| composition | formation enthalpy [kcal/mol], experimental |
|---|---|
| PuCl3 (298 K) | -230 |
| TiO2 (P42/mnm, rutile, 298 K) | -225 |